As measured, KNbO3 (perovskite, cubic or pseudocubic cell, 773 K) is found to have a unit cell of a = 4.007 Å.
YBa2Cu3O7 was studied experimentally, and its unit cell equals a = 3.813 Å, b = 3.881 Å, c = 11.63 Å.
As measured, Co7Mo6 (rhombohedral) is found to have a unit cell of a = 4.762 Å, c = 25.617 Å.
Ca10(PO4)6(OH)2 (monoclinic) was studied experimentally, and its unit cell equals a = 9.421 Å.